KC60 (fcc rock-salt, 473 K) by measurement -> unit cell a = 14.07 Å
Cr2B (orthorhombic) by measurement -> unit cell a = 7.409 Å, b = 14.712 Å, c = 4.25 Å
Cr2S3 (R-3) by measurement -> unit cell a = 5.937 Å, c = 16.698 Å
ThOF2 (DO6, small cell, a smaller by sqrt(3)) by measurement -> unit cell a = 4.05 Å, c = 7.3 Å
PrBa2Cu3O7 (powder, orthorhombic, reduced orthorhombicity, O(1) occupancy 0.76, O(5) occupancy 0.26, 298 K) by measurement -> unit cell a = 3.876 Å, b = 3.925 Å, c = 11.716 Å
Th3As4 (I-43d, Th3P4 type) by measurement -> unit cell a = 8.85 Å
Ba2CdCoGa2F14 (BaMnGaF7 type) by measurement -> unit cell a = 13.736 Å, b = 5.316 Å, c = 14.69 Å
LaNi3.55Co0.75Mn0.4Al0.3 by measurement -> unit cell a = 5.061 Å
Ta (Im-3m, bcc) by measurement -> unit cell a = 3.307 Å
Li0.5Fe2Cr0.5O4 (spinel) by measurement -> unit cell a = 8.306 Å
ErInAu (P-62m, powder, Fe2P type, sample contained a second phase) by measurement -> unit cell a = 7.674 Å, c = 3.847 Å
Cu2(OH)3Cl (atacamite) by measurement -> unit cell a = 6.02 Å, b = 9.15 Å, c = 6.85 Å
Pd3Pb2Se2 (hexagonal axes) by measurement -> unit cell a = 5.888 Å
VS (NiAs type) by measurement -> unit cell a = 3.37 Å
Na2Fe2Ti6O16 (freudenbergite) by measurement -> unit cell a = 12.267 Å, b = 3.823 Å, c = 6.483 Å
SiO2 (α-quartz) by measurement -> unit cell a = 4.91 Å, c = 5.401 Å
Gd2Y4Fe23H17 (Fm-3m, powder, Th6Mn23 type) by measurement -> unit cell a = 12.535 Å
Zr2Si (tetragonal) by measurement -> unit cell a = 6.612 Å
Ta2GaC by measurement -> unit cell c = 13.57 Å
Ho(OH)3 (hexagonal) by measurement -> unit cell a = 6.24 Å, c = 3.53 Å
Ba3Ti1.2Nb4.8Si4O25.4 (P-62m) by measurement -> unit cell a = 9.03 Å, c = 7.868 Å
Te (trigonal) by measurement -> unit cell a = 4.457 Å, c = 5.927 Å
Co5Te6 (B8-C6 (NiAs-CdI2 type), 54.55 at.% Te) by measurement -> unit cell a = 3.894 Å, c = 5.376 Å
YbCoO3 (298 K) by measurement -> unit cell a = 5.08 Å, c = 7.318 Å